Values from experiment

| formula | monoclinic angle β [°], measured |
|---|---|
| Ca4MgAl4(PO4)6(OH)4(H2O)12 (montgomeryite) | 92 |
| K1.25Pb3.50Bi7.25Se15 (monoclinic) | 99 |
| Na2B8O13 | 97 |
| AlSeCl (monoclinic) | 94 |
| Mg2Ca0.2Fe0.5Al5.3Si4O17.6(OH)2.4 (yoderite) | 106 |
| V3O7 (monoclinic, 298 K) | 96 |
| Mn5C2 (Mn5C2 type) | 98 |
| Ag0.68V2O5 | 90 |
| NaFeGe2O6 (powder, pyroxene, monoclinic C2/c, 300 K) | 108 |
| BaIrO3 (polycrystal, monoclinic) | 103 |
| CrAlF5 (monoclinic, 298 K) | 124 |
| Na2GeSe3 (monoclinic, second modification) | 114 |
| HBO2 (monoclinic β, P21/a setting) | 93 |
| NaMnF4(H2O)2 (298 K) | 114 |
| Na10NbGaAs6 (monoclinic, 200 K) | 91 |
| ZrS3 (ZrSe3 type, possibly slightly S-deficient, 298 K) | 97 |
| Cs(SeCN)3 | 99 |
| KAl3Si3O10(OH)2 (muscovite) | 96 |
| CaMg(PO4)F (isokite, A2/a setting) | 112 |
| KFe(CrO4)2 (yavapaiite type) | 95 |
| CrCl3 (monoclinic, A2/m setting) | 109 |
| EuGa2P2 (monoclinic, 100 K) | 96 |
| CaSi2O2N2 | 102 |
| CaCoSi2O6 (clinopyroxene) | 105 |